According to lab measurements, Ne (solid, 4.7 K) has an elastic constant C11 of 1.69 GPa.

In the laboratory, Ti0.751Nb0.219Zr0.02Ta0.007O0.003 (Im-3m, β (bcc)) shows an elastic constant C11 of 139.1 GPa.